Values from experiment

- C (at 4.37 nm, near absorption edge, low-absorption side): extinction coefficient (measured) 0.00019
- Ag (film, at 550 nm, evaporated mirror coating): extinction coefficient (measured) 3.429
- HfO2 (film, at 500 nm, ion-beam sputtered, annealed 400 C in air, includes scattering loss from surface crystallisation): extinction coefficient (measured) 0.000221
- Ni (at 640 nm, bulk sample): extinction coefficient (measured) 4.2074
- Cu (at 1000 nm): extinction coefficient (measured) 6.14
- SiC (at 60 nm): extinction coefficient (measured) 0.481
- TiO2 (film, at 640 nm, 140 nm thick, substrate at room temperature): extinction coefficient (measured) 0.003
- Ir3Si5 (film, at 400 nm, polycrystalline film): extinction coefficient (measured) 2.303
- ZrO2 (film, at 250 nm): extinction coefficient (measured) 0.01
- InP (at 619.9 nm, 300 K): extinction coefficient (measured) 0.38309
- CdTe (at 413.3 nm): extinction coefficient (measured) 0.86
- SiO2 (at 6300 nm, quartz, in the basal plane): extinction coefficient (measured) 0.00323